Experimental results

Q: What electron mobility has been measured for SnO2 (film, 3.5e+19 carriers per cm³, sputtered at 200 C substrate, Hall)?
A: 15.1 cm²/(V s).

Task: give the experimental result for In2O3 (film, 4.9e+20 carriers per cm³, Sn-doped, spray pyrolysis).
Answer: electron mobility 51 cm²/(V s)

Task: give the experimental result for InP (film, 1.3e+14 carriers per cm³, n-type, VPE-grown, 77 K).
Answer: electron mobility 140220 cm²/(V s)

Q: What electron mobility has been measured for ZnO (film, Al-doped, hollow cathode sputtered)?
A: 49.5 cm²/(V s).

Task: give the experimental result for GaAs (film, n-type, vapor phase epitaxial, 1.42e15 cm-3 carriers at 300 K, Hall, 77 K).
Answer: electron mobility 46300 cm²/(V s)

Task: give the experimental result for SiC (4H, 300 K).
Answer: electron mobility 700 cm²/(V s)

Task: give the experimental result for InP (film, 5e+13 carriers per cm³, n-type, undoped epitaxial layer, MOCVD, Hall, 77 K).
Answer: electron mobility 305000 cm²/(V s)

Task: give the experimental result for Bi2Te3 (polycrystal, 2.8e+19 carriers per cm³, n-type, hydrothermal nanopowder hot-pressed at 623 K, Hall, 298 K).
Answer: electron mobility 92.46 cm²/(V s)